Reported measurements

[lab-measured] Co3O4 (cubic, 0 K): cohesive energy = 4.6535 eV per atom